As measured, NH4NiCl3 (hexagonal) is found to have a Néel temperature of 9 K.
DyRh2Si2 was studied experimentally, and its Néel temperature equals 52 K.
As measured, Rb2NiF4 is found to have a Néel temperature of 91 K.
As measured, BaFe2(As0.75P0.25)2 (spin-density-wave transition) is found to have a Néel temperature of 49 K.